composition & method & heat of fusion [kJ/mol] \\
\hline
CuI & experiment & 7.93 \\
CdSe & experiment & 43.93 \\
K2B4O7 & experiment & 104.1 \\
AsCl3 & experiment & 10 \\
Ge (cr) & experiment & 37.03 \\
Ge (diamond) & experiment & 33.89 \\
MnCl2 & experiment & 37.53 \\
SiO2 (cristobalite) & experiment & 8.79 \\
Re2O7 (orthorhombic) & experiment & 62.8 \\
Ni(NO3)2(H2O)6 & experiment & 49 \\
AsI3 & experiment & 21.8 \\
Re (P63/mmc, hcp) & experiment & 33.23 \\
Pb & experiment & 4.602 \\
W & experiment & 54.5 \\
SbBr3 (rhombic) & experiment & 14.69 \\
PbSO4 (monoclinic) & experiment & 40.17 \\